formula, source, piezoelectric coefficient d26 [pC/N]
PrCa4O(BO3)3, measured, 16